Experimental results

formula & method & zone-centre TO phonon [meV] \\
\hline
ZnO (E1) & experiment & 51 \\
Ga0.47Al0.53As (AlAs-like mode, 300 K) & experiment & 45 \\